Experimental results

Cu (for Mn, 773 to 976 K) by measurement -> diffusion prefactor D0 1.4 cm²/s
Nb (chemical diffusion, 0.3-1.0 at.% C, for C, 1873 to 2393 K) by measurement -> diffusion prefactor D0 0.018 cm²/s
Co (for Co) by measurement -> diffusion prefactor D0 0.8 cm²/s
Si (effective, inferred from H interaction with O, for H, 498 to 623 K) by measurement -> diffusion prefactor D0 170 cm²/s
Zr (polycrystal, for V, 1166 to 1480 K) by measurement -> diffusion prefactor D0 8.9e-05 cm²/s
Ni (chemical interdiffusion, 0-0.17 mol% Al, for Al, 1073 to 1243 K) by measurement -> diffusion prefactor D0 1.1 cm²/s
Si (for Se, 1273 to 1523 K) by measurement -> diffusion prefactor D0 0.11 cm²/s
Au (fcc, monovacancy term of two-exponential fit, for Au) by measurement -> diffusion prefactor D0 0.04 cm²/s
Cu (for In, 1071 to 1354 K) by measurement -> diffusion prefactor D0 1.9 cm²/s
Si (combined data cover 1100-1400 C, for Si) by measurement -> diffusion prefactor D0 1200 cm²/s
Fe (Im-3m, α, interstitial mechanism, for H) by measurement -> diffusion prefactor D0 0.0012 cm²/s
Ag (for Mn, 883 to 1212 K) by measurement -> diffusion prefactor D0 4.3 cm²/s
Ag0.564Mg0.436 (Pm-3m, B2, for Ag, 823 to 973 K) by measurement -> diffusion prefactor D0 0.65 cm²/s
Ta (Im-3m, bcc, dilute limit, above 250 K, for H) by measurement -> diffusion prefactor D0 0.00042 cm²/s
RbBr (vacancies plus vacancy pairs, for Rb, 798 to 948 K) by measurement -> diffusion prefactor D0 55 cm²/s
Rh0.6W0.4 (interdiffusion, for Rh, 1573 to 2073 K) by measurement -> diffusion prefactor D0 1.5e-06 cm²/s
Cd (for Cd, along c, 403 to 553 K) by measurement -> diffusion prefactor D0 0.05 cm²/s
Fe (Im-3m, bcc, least-squares fit to combined data, for C, 233 to 623 K) by measurement -> diffusion prefactor D0 0.0039 cm²/s
Si (intrinsic diffusion, with Q = 3.51 eV, for P) by measurement -> diffusion prefactor D0 0.6 cm²/s
Pd (fcc, small H concentration, for H) by measurement -> diffusion prefactor D0 0.0029 cm²/s
Si (intrinsic, for B) by measurement -> diffusion prefactor D0 13 cm²/s
Au0.51Zn0.49 (β′ (ordered), for Au, 701 to 923 K) by measurement -> diffusion prefactor D0 0.19 cm²/s
Zr (Im-3m, polycrystal, β, for U, 1173 to 1338 K) by measurement -> diffusion prefactor D0 0.00057 cm²/s
NaCl (for Sr, 790 to 1068 K) by measurement -> diffusion prefactor D0 0.017 cm²/s
Ni (Fm-3m, fcc, self-diffusion, for Ni, 1143 to 1523 K) by measurement -> diffusion prefactor D0 1.3 cm²/s
Zr (P63/mmc, α (hcp), for O) by measurement -> diffusion prefactor D0 0.22 cm²/s
SmPO4 (P21/c, monazite, 3He, synthetic, for He) by measurement -> diffusion prefactor D0 0.33 cm²/s
Ti (polycrystal, β, low-activation-energy term of two-exponential fit, for Sn, 1223 to 1873 K) by measurement -> diffusion prefactor D0 0.00038 cm²/s
Co0.524Ga0.476 (polycrystal, for Co, 1256 to 1386 K) by measurement -> diffusion prefactor D0 2700 cm²/s
K0.94Na0.06AlSi3O8 (orthoclase, for Rb) by measurement -> diffusion prefactor D0 100 cm²/s
CoO (for O, 1450 to 1830 K) by measurement -> diffusion prefactor D0 50 cm²/s
Fe (α, ferromagnetic, for Fe) by measurement -> diffusion prefactor D0 2 cm²/s